Reported measurements

As measured, Zn (shorter of two sets, 6 neighbours, for Zn-Zn) is found to have a bond length of 2.66 Å.